[measured] Ni (for C, 423 to 1273 K): diffusion prefactor D0 = 0.05 cm²/s
[measured] Cu0.75Sb0.25 (polycrystal, β, for Cu, 793 to 903 K): diffusion prefactor D0 = 0.00199 cm²/s
[measured] Co (polycrystal, for C, 873 to 1673 K): diffusion prefactor D0 = 0.21 cm²/s
[measured] Fe0.742Mn0.258 (for Fe, 1263 to 1513 K): diffusion prefactor D0 = 0.85 cm²/s
[measured] Si (applied at 1127 C, for B): diffusion prefactor D0 = 0.76 cm²/s
[measured] Be (for Cu, in the basal plane, 693 to 1273 K): diffusion prefactor D0 = 0.42 cm²/s
[measured] Si (rapid thermal processing, from doped polysilicon layer, for As, along [100], 1323 to 1423 K): diffusion prefactor D0 = 840 cm²/s
[measured] Ag (Fm-3m, fcc, slightly curved Arrhenius plot, for Ag): diffusion prefactor D0 = 0.44 cm²/s
[measured] Mo0.2W0.8 (polycrystal, for W, 2073 to 3073 K): diffusion prefactor D0 = 22 cm²/s
[measured] Si (for Co, 1033 to 1373 K): diffusion prefactor D0 = 0.0009 cm²/s
[measured] Fe (Im-3m, bcc, interstitial diffusion, for C): diffusion prefactor D0 = 0.004 cm²/s
[measured] Fe (α, 4.5-7.1 at% Si, for Si, 1368 to 1620 K): diffusion prefactor D0 = 0.44 cm²/s
[measured] Ti (Im-3m, β (bcc), low-temperature term of two-exponential fit, for Ti): diffusion prefactor D0 = 0.000358 cm²/s
[measured] Al0.2680Ni0.7320 (polycrystal, for Ni, 1273 to 1623 K): diffusion prefactor D0 = 3.11 cm²/s
[measured] ZnO (for Zn, 1170 to 1300 K): diffusion prefactor D0 = 4.8 cm²/s
[measured] Na (Im-3m, bcc, self-diffusion, for Na): diffusion prefactor D0 = 0.2 cm²/s
[measured] Si (for K, 1103 to 1373 K): diffusion prefactor D0 = 0.0011 cm²/s
[measured] Mo (polycrystal, for Re, 1973 to 2373 K): diffusion prefactor D0 = 0.097 cm²/s
[measured] NaCl (lattice diffusion, for Cl): diffusion prefactor D0 = 120 cm²/s
[measured] Ti (Im-3m, β, listed as inter-diffusion, for Fe, 1242 to 1918 K): diffusion prefactor D0 = 0.0078 cm²/s
[measured] Al (for Cd, 714 to 907 K): diffusion prefactor D0 = 1 cm²/s
[measured] Ag0.953Sn0.047 (for Ag, 893 to 1073 K): diffusion prefactor D0 = 0.07 cm²/s
[measured] Bi (anisotropy disputed by later work, for Bi, along c, 483 to 543 K): diffusion prefactor D0 = 0.0012 cm²/s
[measured] ThO2 (for Th, 2119 to 2318 K): diffusion prefactor D0 = 0.35 cm²/s